Experimental results

## K3Li2Nb5O15 (K2O:Li2O:Nb2O5 = 32:24:44 mol%)
Measured results
ferroelectric Curie temperature: 794 K

## Ba2NaNb5O15 (tungsten bronze type)
Measured results
ferroelectric Curie temperature: 833 K

## KH2AsO4 (KH2PO4 type)
Measured results
ferroelectric Curie temperature: 97 K

## KTa0.5Nb0.5O3 (perovskite)
Measured results
ferroelectric Curie temperature: 360 K

## RbH2PO4
Measured results
ferroelectric Curie temperature: 147 K

## PbMg0.25Mn0.25Ta0.5O3 (ceramic, perovskite)
Measured results
ferroelectric Curie temperature: 138 K

## Sr0.5Ba0.5MnO3 (ceramic)
Measured results
ferroelectric Curie temperature: 400 K

## HCl (Cmc21, orthorhombic Bb2_1m)
Measured results
ferroelectric Curie temperature: 98 K